compound & method & effective paramagnetic moment [μB] \\
\hline
Dy (powder, for Dy) & experiment & 10.9 \\
La(Fe0.88Si0.12)13 (Curie-Weiss fit above Curie temperature, for Fe) & experiment & 3.2 \\